Reported measurements

According to lab measurements, SiO2 (at 589 nm, coesite, middle principal value) has a refractive index of 1.6.
According to lab measurements, Si (at 15000 nm) has a refractive index of 3.4.